Reported measurements

## Na2Mn5FeAl(PO4)6 (bobfergusonite, monoclinic)
Lab-measured results
monoclinic angle β: 97 °

## Te(OH)6((NH4)2H2P2O7)2 (P21/n setting)
Lab-measured results
monoclinic angle β: 114 °

## CaCu(UO2)(PO4)2(H2O)4 (ulrichite)
Lab-measured results
monoclinic angle β: 91 °

## Ti3O5 (β (monoclinic), 298 K)
Lab-measured results
monoclinic angle β: 91 °

## HfTe3 (ZrSe3 type)
Lab-measured results
monoclinic angle β: 98 °

## Pb(ClO3)2(H2O)
Lab-measured results
monoclinic angle β: 93 °

## Ca2Mg5Si8O22(OH)2 (tremolite, I2/m setting)
Lab-measured results
monoclinic angle β: 107 °

## Al13Fe4 (θ, monoclinic)
Lab-measured results
monoclinic angle β: 108 °

## K2EuGeSe5 (monoclinic, 167 K)
Lab-measured results
monoclinic angle β: 91 °

## TlMnF4 (monoclinic, 298 K)
Lab-measured results
monoclinic angle β: 90 °

## Pd2As (α, monoclinic, natural mineral with 3.23 wt% Ag and 1.38 wt% Au)
Lab-measured results
monoclinic angle β: 94 °

## Na4GeS4 (monoclinic)
Lab-measured results
monoclinic angle β: 106 °